| formula | Young's modulus [GPa], experimental |
|---|---|
| Cu (commercially pure, C11000, 477 K) | 103 |
| Al (polycrystal, commercial purity, annealed) | 71 |
| Hf2SnC (211 MAX phase) | 237 |
| Al (along [111], 298 K) | 76 |